Mg (at 589 nm) by measurement -> refractive index 0.37